Values from experiment

| composition | static permittivity, measured |
|---|---|
| Al2O3 (ceramic, 99% Al2O3 substrate, at 1 MHz) | 9.8 |
| BeO (ceramic, at 1 MHz, 99.5% beryllia, nominal, 298 K) | 5.8 |
| Ba0.81Ca0.19TiO3 (ceramic, poled ceramic, along poling direction, 298 K) | 810 |
| Ni0.5Zn0.5Fe2O4 (ceramic, at microwave frequency) | 10.6 |
| LiH3(SeO3)2 (component 11, 298 K) | 13 |
| AlO(OH) (diaspore, radio frequencies, natural mineral, along b) | 8.38 |
| BaTiO3 (film, at 1 GHz, doped with 1 mol% Ce, epitaxial on LaAlO3) | 634 |
| NiO (at 1 MHz) | 11.8 |
| Mg4Nb2O9 (ceramic, corundum structure, at microwave frequencies) | 11 |
| LaAlO3 (perovskite) | 23 |
| YTmBaCuO5 (ceramic, microwave frequency) | 12.7 |
| Li2MgTi3O8 (ceramic, at 5.8 GHz, sintered at 925 C) | 27 |
| NaBr (Fm-3m, NaCl structure, 300 K) | 6.29 |
| InAs (F-43m, zincblende) | 15.2 |
| PbZrO3 (ceramic, at 1 MHz, 293 K) | 110 |
| CdS (wurtzite, clamped, in the basal plane) | 9.02 |
| TiO2 (ceramic, at 3 GHz) | 104 |
| InSb (at 1 MHz, 298 K) | 17.88 |
| BaPr2Ti5O14 (ceramic, at 5 GHz) | 84 |
| LiNbO3 (clamped, congruent, 2.5 mol% ZrO2, along c, 298 K) | 30.5 |
| Ba3NiNbSbO9 (ceramic, at 6.3 GHz) | 20.4 |
| ZnO | 8.75 |
| RbHSO4 (component 33, at 100 kHz, along c, 298 K) | 10 |
| MgO (approximate) | 10 |